Experimental results

| composition | resistivity [μΩ cm], lab-measured |
|---|---|
| Cr (925 K) | 47 |
| Pt (wire) | 10.6 |
| Ni (conductivity, 298 K) | 6.85 |
| Zn (commercial purity, 298 K) | 6 |
| Pt (220 K) | 7.91 |
| Pb (technically pure, 293 K) | 20.8 |
| NbB2 (P6/mmm, AlB2 type, 298 K) | 32 |
| Pr (300 K) | 69 |